- La0.94Sr0.05MnO3 (298 to 1373 K): linear thermal expansion coefficient (lab-measured) 11.7 10⁻⁶/K
- Sm (rhombohedral): linear thermal expansion coefficient (lab-measured) 12.7 10⁻⁶/K
- Ba (298 K): linear thermal expansion coefficient (lab-measured) 18.8 10⁻⁶/K
- C (polycrystal, diamond, CVD, 298 K): linear thermal expansion coefficient (lab-measured) 1 10⁻⁶/K
- Ca0.5Sr0.5Zr4P6O24 (ceramic): linear thermal expansion coefficient (lab-measured) 3 10⁻⁶/K
- Zr (polycrystal, 298 K): linear thermal expansion coefficient (lab-measured) 5.76 10⁻⁶/K
- Fe3Si (BiF3 type (D03)): linear thermal expansion coefficient (lab-measured) 11 10⁻⁶/K
- SiO2 (amorphous, fused quartz glass, 773 to 1173 K): linear thermal expansion coefficient (lab-measured) 0.5 10⁻⁶/K